Laboratory data

[lab-measured] GaSb (300 K): spin-orbit splitting of the valence band = 0.735 eV
[lab-measured] Si (1.8 K): spin-orbit splitting of the valence band = 0.0441 eV
[lab-measured] InSb (F-43m, zincblende): spin-orbit splitting of the valence band = 0.85 eV
[lab-measured] GaAs (zincblende, 300 K): spin-orbit splitting of the valence band = 0.34 eV